Reported measurements

SrCl2 (for Cl, 453 to 933 K) by measurement -> vacancy migration energy 0.4 eV
AgCl (for Ag) by measurement -> vacancy migration energy 0.31 eV
KCl (for Cl, 543 to 913 K) by measurement -> vacancy migration energy 1 eV
Au (mono-vacancy) by measurement -> vacancy migration energy 0.89 eV